Reported measurements

formula, source, hole mass [m_e]
Cu2O, experimental, 0.61
"GaAs (density-of-states, 300 K)", experimental, 0.47